CeRh2 (Fd-3m, MgCu2 type) by measurement -> bulk modulus 70 GPa
MgAl2O4 (adiabatic) by measurement -> bulk modulus 197 GPa
Cu (from measured C11 and C12, 298 K) by measurement -> bulk modulus 137 GPa
RbCl (Fm-3m, rocksalt, isothermal, from compiled elastic constants, 298 K) by measurement -> bulk modulus 16 GPa
CaF2 (fluorite, isothermal, 273.15 K) by measurement -> bulk modulus 83 GPa
Ca3.52Na0.48Al5.64Si6.36O24(CO3)0.88Cl0.12 (scapolite, K' assumed 4) by measurement -> bulk modulus 90 GPa
Co by measurement -> bulk modulus 190 GPa
ZrSiSe (P4/nmm, tetragonal P4/nmm, Birch-Murnaghan fit, B0' = 16, 298 K) by measurement -> bulk modulus 80 GPa